As measured, ScH2 is found to have a bulk modulus of 114 GPa. (Mg0.75Fe0.25)2SiO4 (Fd-3m, ringwoodite, isothermal, converted from adiabatic) was studied experimentally, and its bulk modulus equals 192 GPa. As measured, Na0.52WO3 (cubic, adiabatic, from single-crystal elastic constants, 521 K) is found to have a bulk modulus of 208.3 GPa. As measured, Al (800 K) is found to have a bulk modulus of 65.4 GPa. As measured, SiO2 (P42/mnm, stishovite, isothermal, K0' set to 4.0, tetrahedral press, 298 K) is found to have a bulk modulus of 296 GPa. KI (Fm-3m, rock salt, isothermal, 298 K) was studied experimentally, and its bulk modulus equals 11.48 GPa. AgBr (face centered cubic) was studied experimentally, and its bulk modulus equals 44.03 GPa. As measured, Cu (cubic, from single-crystal elastic constants, 293 K) is found to have a bulk modulus of 137.1 GPa.